- UNi2Al3 (hexagonal, incommensurate spin density wave): magnetic order (experimental) antiferromagnetic
- Nd3Fe62B14 (Im-3m): magnetic order (experimental) ferromagnetic
- CeAs (NaCl type): magnetic order (experimental) antiferromagnetic
- PrCo2B2C: magnetic order (experimental) antiferromagnetic
- Fe2O3 (α, weak ferromagnetism just below Néel temperature): magnetic order (experimental) antiferromagnetic
- PrFe2Ge2: magnetic order (experimental) antiferromagnetic
- CePt3Si (coexists with superconductivity below 0.75 K): magnetic order (experimental) antiferromagnetic
- Ga0.7Fe1.3O3 (Pna21, orthorhombic): magnetic order (experimental) ferrimagnetic
- YTiO3 (perovskite, GdFeO3 type): magnetic order (experimental) ferromagnetic
- ErMnO3: magnetic order (experimental) antiferromagnetic
- La0.667Sr0.333CoO3: magnetic order (experimental) ferromagnetic
- Ni2MnSn: magnetic order (experimental) ferromagnetic
- Mn2O3 (I41/amd, γ, tetragonal spinel-like): magnetic order (experimental) ferrimagnetic
- CoSO4 (Pnma, β, three coupled antiferromagnetic spin modes): magnetic order (experimental) antiferromagnetic
- Ba2NiF6 (I4/mmm, tetragonal): magnetic order (experimental) antiferromagnetic
- CePd2Al3 (polycrystal, sample dependent, single crystals do not order): magnetic order (experimental) antiferromagnetic